Experimental results

Researchers measured Si (n-type, V-- charge state) and found that its vacancy migration energy is 0.18 eV.
When Al (monovacancy) is measured, the vacancy migration energy is 0.65 eV.
Researchers measured NaCl (cation vacancy, for Na) and found that its vacancy migration energy is 0.65 eV.
Researchers measured NaCl (low-temperature extrinsic region, for Na) and found that its vacancy migration energy is 0.77 eV.
When Si (low-temperature form, from irradiation experiments) is measured, the vacancy migration energy is 0.33 eV.
Researchers measured NaCl (cation vacancy, for Na) and found that its vacancy migration energy is 0.66 eV.
Researchers measured Pt (fcc) and found that its vacancy migration energy is 1.4 eV.
Researchers measured Si (depends on vacancy charge state; lower of two values, for Si) and found that its vacancy migration energy is 0.18 eV.
When NaCl (cation vacancy, migration enthalpy, for Na) is measured, the vacancy migration energy is 0.72 eV.
Researchers measured KCl (for K) and found that its vacancy migration energy is 0.75 eV.
When W (for W) is measured, the vacancy migration energy is 1.7 eV.
Researchers measured Fe (Im-3m, α (bcc), ferromagnetic) and found that its vacancy migration energy is 0.55 eV.
When KCl (for K, 673 to 973 K) is measured, the vacancy migration energy is 0.84 eV.
Researchers measured Fe (Im-3m, bcc, paramagnetic; diffusion activation energy minus positron vacancy formation energy) and found that its vacancy migration energy is 0.92 eV.
Researchers measured NaI (analysis including long-range electrostatic interactions, for I) and found that its vacancy migration energy is 0.77 eV.
Researchers measured Se (for Se, along c, 415 to 488 K) and found that its vacancy migration energy is 0.5 eV.